Laboratory data

As measured, Mg0.36Zn0.64O (P63mc, film, wurtzite, optical transmittance, 298 K) is found to have an optical gap of 4.15 eV. CaCu3Ti4O12 (Im-3, film, cubic perovskite-related, 250 nm sputtered film on FTO, UV-Vis Tauc plot) was studied experimentally, and its optical gap equals 3.2 eV. As measured, La1.2Y0.8O3 (film, hexagonal, optical absorption) is found to have an optical gap of 5.7 eV. As measured, TiO2 (amorphous, film, indirect Tauc fit, sol-gel film annealed at 450 C, Tauc plot) is found to have an optical gap of 3.39 eV. As measured, ZnSnP2 (I-42d, ordered, direct allowed, cation-ordered, optical absorption, 298 K) is found to have an optical gap of 1.45 eV. Ge2Sb2Te5 (amorphous, film, doped with 1 wt.% In, as-deposited, spectrophotometry and ellipsometry) was studied experimentally, and its optical gap equals 0.62 eV. SbSeI (E perpendicular to c, in the basal plane) was studied experimentally, and its optical gap equals 1.68 eV. As measured, Ta2O5 (film, ion-beam sputtered, deposition run 2 of 9, ellipsometry and transmittance fit) is found to have an optical gap of 4.37 eV. As measured, Na0.44Bi0.44Ba0.12TiO3 (ceramic, direct-gap Tauc plot, UV-visible Tauc plot) is found to have an optical gap of 3.14 eV. As measured, Li0.135V2O5 (film, indirect, polycrystalline, 5 nm grains, optical absorption extrapolation) is found to have an optical gap of 2.38 eV. As measured, Zn0.97Mn0.03O (film, direct, optical absorption) is found to have an optical gap of 3.13 eV. As measured, Ga2Te3 (α, 300 K) is found to have an optical gap of 1.0 eV. As measured, CuInSe2 (film, direct, as-selenised at 300 C, unannealed and defect-rich, Cu/In = 0.97, Tauc plot) is found to have an optical gap of 1.31 eV. EuSe (absorption edge) was studied experimentally, and its optical gap equals 1.78 eV. AlN (film, direct, sputtered at 100% nitrogen, Tauc plot, 298 K) was studied experimentally, and its optical gap equals 5.57 eV. As measured, As2S3 (amorphous, Tauc gap, 298 K) is found to have an optical gap of 2.32 eV. As measured, SnO (amorphous, film, direct allowed Tauc fit, sol-gel spin coated at 3000 rpm, Burstein-Moss widened, Tauc plot) is found to have an optical gap of 3.08 eV. As measured, ZrO2 (film, orthorhombic, annealed in air at 1073 K, 75 nm thick, optical transmittance) is found to have an optical gap of 5.93 eV. As measured, ZnIn2Se4 (I-4, absorption edge) is found to have an optical gap of 1.8 eV. As measured, Bi2(Te0.88Se0.12)3 (film, 3.3e+19 carriers per cm³, n-type, not corrected for Burstein-Moss shift, FTIR transmission, 298 K) is found to have an optical gap of 0.21 eV. K3Ta2AsS11 (Cc, powder, electronic absorption spectroscopy) was studied experimentally, and its optical gap equals 2.21 eV. As measured, CsH3(SeO3)2 (optical absorption edge, 293 K) is found to have an optical gap of 4.77 eV. As measured, Ga2O3 (film, β, direct-transition Tauc plot, (-201)-oriented film on sapphire, UV-vis absorption) is found to have an optical gap of 4.88 eV. As measured, NaNO2 (approximate value, ferroelectric phase, intrinsic absorption edge, 298 K) is found to have an optical gap of 3.14 eV.